Measured properties

Measurements on Mg yield a melting point of 649 °C.